Values from experiment

When PtS (powder, 298 K) is measured, the formation enthalpy is -83.7 kJ/mol.